Measured properties

In the laboratory, Ti (atomisation enthalpy at 298 K, 298 K) shows a cohesive energy of 469 kJ/mol.
According to lab measurements, Tm (0 K) has a cohesive energy of 233 kJ/mol.
According to lab measurements, Am (sublimation enthalpy at 298 K, 298 K) has a cohesive energy of 284 kJ/mol.
In the laboratory, Ne (Fm-3m, fcc, extrapolated to 0 K and zero pressure, 0 K) shows a cohesive energy of 1.88 kJ/mol.